By experiment, one obtains for CdO (4d, for Cd) a core-level binding energy of 11 eV.
Measurements on Yb (5s, for Yb) yield a core-level binding energy of 51.3 eV.
By experiment, one obtains for MoSe2 (film, 3d5/2, for Mo) a core-level binding energy of 228.6 eV.
Measurements on NiO (film, 1s oxide component, film deposited at 19.4% O2, C 1s at 284.8 eV, for O) yield a core-level binding energy of 529.69 eV.
Measurements on TiO2 (P42/mnm, rutile, O 1s, for O) yield a core-level binding energy of 530.5 eV.
By experiment, one obtains for V2O5 (powder, orthorhombic, 2p1/2, C 1s reference at 284.5 eV, annealed at 350 C, for V) a core-level binding energy of 525 eV.
By experiment, one obtains for Fe2(SO4)3 (Fe 3p, C 1s reference 285 eV, for Fe) a core-level binding energy of 58 eV.
By experiment, one obtains for As2O3 (3d5/2, for As) a core-level binding energy of 44.9 eV.
By experiment, one obtains for Pd (4p3/2, for Pd) a core-level binding energy of 50.9 eV.
By experiment, one obtains for Al2O3 (2p, for Al) a core-level binding energy of 74.7 eV.
Measurements on Na2SeO3 (3d, for Se) yield a core-level binding energy of 58.3 eV.
By experiment, one obtains for Tl2Ba2CaCu2O8 (Tl-2212, 4f7/2, scraped in vacuum, for Tl) a core-level binding energy of 118.1 eV.
By experiment, one obtains for MoO2 (Mo 3d3/2, for Mo) a core-level binding energy of 232.2 eV.
By experiment, one obtains for ZrO2 (film, 2p3/2, native surface oxide on Zr, for Zr, 298 K) a core-level binding energy of 2226.2 eV.
Measurements on Sn (3p3/2, for Sn) yield a core-level binding energy of 714.8 eV.
By experiment, one obtains for VOCl2 (V 2p3/2, for V) a core-level binding energy of 516.4 eV.